Reported measurements

formula & method & magnetic order \\
\hline
NiF2 (tetragonal) & experiment & antiferromagnetic \\
EuRh6B4 (hexagonal, itinerant electron) & experiment & ferromagnetic \\
GdCu2Ge2 & experiment & antiferromagnetic \\
GdBaCo2O5.5 (zero field, below the FM-AF transition) & experiment & antiferromagnetic \\